As2O3 (claudetite, monoclinic) | experimental | unit cell a = 5.339 Å, b = 12.984 Å, c = 4.54 Å
SeF6 (cubic, 193 K) | experimental | unit cell a = 5.99 Å
Ca2Al2O5(H2O)5 (R-3m, trigonal, 6R polytype) | experimental | unit cell a = 5.75 Å, c = 52.2 Å
ZrAs (P63/mmc, α, TiAs type, 298 K) | experimental | unit cell a = 3.804 Å, c = 12.867 Å
IF7 (orthorhombic, 128 K) | experimental | unit cell a = 8.74 Å, b = 8.87 Å, c = 6.14 Å
Zr0.925Y0.075O1.9625 (film, tetragonal t', in multiphase coating annealed 1400 h at 1100 C, 6.9 wt% yttria) | experimental | unit cell a = 3.61 Å, c = 5.164 Å
BeI2 (orthorhombic high-temperature form, phase above 350 C) | experimental | unit cell a = 11.63 Å, b = 16.7 Å, c = 16.48 Å
Tl2VF5(H2O) (Fm-3m, K2PtCl6 type) | experimental | unit cell a = 8.45 Å